Laboratory data

As measured, Li2Pt3B is found to have a superconducting temperature of 2.2 K. As measured, La1.85Sr0.15Cu0.975Ni0.025O4 (tetragonal) is found to have a superconducting temperature of 21 K. Bi1.8Pb0.2Sr2CaCu2O8 (onset; oxygen content 8+y) was studied experimentally, and its superconducting temperature equals 83 K. Ag0.438Hg0.562 was studied experimentally, and its superconducting temperature equals 0.64 K. YBa2Cu3O7 (orthorhombic, approximate, oxygen content close to 7) was studied experimentally, and its superconducting temperature equals 90 K. As measured, Ta80Au20 (Pm-3n, A15, composition approximate) is found to have a superconducting temperature of 0.55 K. Ba0.68K0.32BiO3 (Pm-3m, cubic perovskite, average composition by ICP; crystal has domains of differing x) was studied experimentally, and its superconducting temperature equals 29 K. Nb3Ga (Pm-3n, A15) was studied experimentally, and its superconducting temperature equals 20 K. BiPd (P21, α, monoclinic P2_1) was studied experimentally, and its superconducting temperature equals 3.7 K. Tl2Ba2Ca2Cu3O10 (film, Tl(2223), approximate, nearly single-phase epitaxial film on LaAlO3) was studied experimentally, and its superconducting temperature equals 120 K. PbMo5.9Nb0.1S8 (nominal composition, Nb site uncertain) was studied experimentally, and its superconducting temperature equals 14 K. Tl2Ba2CuO6 (maximum Tc, optimal doping) was studied experimentally, and its superconducting temperature equals 82 K. Hg (solid, isotopically enriched, mean atomic mass 203.4) was studied experimentally, and its superconducting temperature equals 4.1 K. AsPd2 (low-temperature phase, hexagonal) was studied experimentally, and its superconducting temperature equals 0.6 K. As measured, Tl2Ba2CaCu2O8 (polycrystal, 2212, approximate, another sample; Tc varies with preparation) is found to have a superconducting temperature of 100 K. As measured, Pa (body-centered tetragonal) is found to have a superconducting temperature of 0.43 K. YPd2B2C (tetragonal) was studied experimentally, and its superconducting temperature equals 23 K. Ta55Rh45 (amorphous) was studied experimentally, and its superconducting temperature equals 3.2 K. TlBa2CuO4.5 (nominal composition) was studied experimentally, and its superconducting temperature equals 50 K. SiV3 (Pm-3n, A15, with 0.4% Fe, Mn) was studied experimentally, and its superconducting temperature equals 16 K. Bi (amorphous, film, evaporated on helium-cooled substrate) was studied experimentally, and its superconducting temperature equals 6 K. As measured, Ca5C60 is found to have a superconducting temperature of 8 K. TlBa2Ca2Cu3O9 (Tl-1223, self-flux grown, nominal oxygen content) was studied experimentally, and its superconducting temperature equals 120 K. Bi2Sr2CaCu2O8 (not annealed) was studied experimentally, and its superconducting temperature equals 89 K. As measured, Sr0.6La0.4Fe2As2 (122-type) is found to have a superconducting temperature of 22 K. As measured, Cr3Ru (Pm-3n, A15) is found to have a superconducting temperature of 3.4 K. Au2Bi was studied experimentally, and its superconducting temperature equals 1.7 K. As measured, GeRh (Pnma, B31 (MnP type)) is found to have a superconducting temperature of 0.96 K. As measured, YbBa2Cu3O7 (Pmmm, 123, maximum Tc; O7-delta) is found to have a superconducting temperature of 90 K. As measured, La2CuO4.08 is found to have a superconducting temperature of 40 K. V3Si (before shock processing) was studied experimentally, and its superconducting temperature equals 16 K. As measured, Ba0.6K0.4Fe2As2 (optimal hole doping) is found to have a superconducting temperature of 38 K.